| formula | refractive index, experimental |
|---|---|
| MgCO3 (at 589 nm, trigonal, higher of two listed values) | 1.7 |
| Zn(PO3)2 (amorphous, at 546.1 nm) | 1.5 |
| Ag (at 4762 nm) | 2.9 |
| Ca4B6O8Cl(OH)9 (at 589 nm, solongoite, middle principal value) | 1.5 |
| KAlSi3O8 (at 589 nm, orthoclase, natural yellow crystal, greatest principal value) | 1.5 |
| SiO2 (amorphous, at 69.85 nm, glass) | 0.97 |
| Na1.5Mg2Al5.5Si30.5O72(H2O)18 (at 589 nm, ferrierite, least principal value) | 1.5 |
| CuSO4(H2O)5 (at 589 nm, triclinic, greatest principal value, 298 K) | 1.5 |
| Al2O3 (R-3c, at 589 nm, corundum, natural blue sapphire, Burma, in the basal plane) | 1.8 |
| AlSb (approximate) | 3.4 |